Reported measurements

compound & method & density [kg/m³] \\
\hline
Ne (fcc) & experiment & 1442 \\
SbSI (273 K) & experiment & 5250 \\
Ce (Im-3m, bcc, solid at the melting point, 1060 K) & experiment & 6646 \\
KHCO3 (298 K) & experiment & 2170 \\
Pr2Zr2O7 (Fd-3m) & experiment & 6270 \\
Li (β) & experiment & 533 \\
Ca2Fe2O5 (Pnma, orthorhombic) & experiment & 4026 \\
NiO (Fm-3m, NaCl type) & experiment & 6793 \\
Cs (bcc) & experiment & 1890 \\
CaO (900 K) & experiment & 3270 \\
Cr (600 K) & experiment & 7080 \\
Pt (150 K) & experiment & 21470 \\
ZnS (polycrystal, CVD, treated at high temperature and pressure) & experiment & 4090 \\
Sn (β, 288 K) & experiment & 7298.4 \\
Au (average, cast-hammered, 298 K) & experiment & 19300 \\
Sn (approximate) & experiment & 7260 \\